Laboratory data

Researchers measured V (sublimation enthalpy at 25 C, 298 K) and found that its cohesive energy is 121.9 kcal/mol.
When ZnCl2 is measured, the cohesive energy is 188.6 kcal/mol.
Researchers measured Na (bcc, enthalpy of atomization at 298 K, 298 K) and found that its cohesive energy is 25.9 kcal/mol.
When Au (Fm-3m, fcc, heat of sublimation) is measured, the cohesive energy is 87.3 kcal/mol.
Researchers measured Cs (heat of sublimation, approximate) and found that its cohesive energy is 19 kcal/mol.
Researchers measured K (heat of atomisation) and found that its cohesive energy is 21.5 kcal/mol.
Researchers measured Pu (sublimation enthalpy at 298 K, 298 K) and found that its cohesive energy is 83.3 kcal/mol.
When Pt (heat of sublimation at 25 C, 298 K) is measured, the cohesive energy is 135 kcal/mol.
When Ru (enthalpy of atomization at 298 K, 298 K) is measured, the cohesive energy is 155.5 kcal/mol.
When Li (heat of sublimation, 298 K) is measured, the cohesive energy is 38.3 kcal/mol.
When C (graphite, enthalpy of atomisation at 298 K, not 0 K, 298 K) is measured, the cohesive energy is 171.7 kcal/mol.
Researchers measured MgF2 (298 K) and found that its cohesive energy is 363.7 kcal/mol.
Researchers measured Ag (sublimation to monatomic vapour, 298 K) and found that its cohesive energy is 68 kcal/mol.
When Se (enthalpy of atomisation at 298 K, 298 K) is measured, the cohesive energy is 52 kcal/mol.
Researchers measured Ba (enthalpy of atomization at 300 K, 300 K) and found that its cohesive energy is 42 kcal/mol.
When Tc (298 K) is measured, the cohesive energy is 158 kcal/mol.
Researchers measured Li2O (atomization energy per formula unit) and found that its cohesive energy is 279.5 kcal/mol.
When Au is measured, the cohesive energy is 83 kcal/mol.
When In (I4/mmm, A6, heat of sublimation at 298 K, 298 K) is measured, the cohesive energy is 58 kcal/mol.
Researchers measured MnI2 (P-3m1, CdI2 type) and found that its cohesive energy is 175 kcal/mol.
Researchers measured Cr (sublimation enthalpy, extrapolated to 0 K, 0 K) and found that its cohesive energy is 93.9 kcal/mol.
Researchers measured Lu (heat of formation of gaseous atoms) and found that its cohesive energy is 102 kcal/mol.
When Al (standard enthalpy of formation of gaseous atoms) is measured, the cohesive energy is 78 kcal/mol.
Researchers measured V (enthalpy of atomization at 300 K, 300 K) and found that its cohesive energy is 123 kcal/mol.
When Eu (heat of vaporization at 0 K) is measured, the cohesive energy is 41.9 kcal/mol.
Researchers measured Li (heat of sublimation) and found that its cohesive energy is 40 kcal/mol.
When Y (P63/mmc, hcp, enthalpy of atomization, 298 K) is measured, the cohesive energy is 98 kcal/mol.
Researchers measured Os (enthalpy of atomization at 298.15 K, 298 K) and found that its cohesive energy is 187 kcal/mol.
When Li2O (experimental atomization energy per formula unit) is measured, the cohesive energy is 279.7 kcal/mol.
Researchers measured Te (sublimation enthalpy to monatomic gas at 298 K, 298 K) and found that its cohesive energy is 46 kcal/mol.
Researchers measured S (enthalpy of formation of gaseous atoms, 298 K) and found that its cohesive energy is 66.6 kcal/mol.
Researchers measured V (standard enthalpy of atomization at 298 K, 298 K) and found that its cohesive energy is 120 kcal/mol.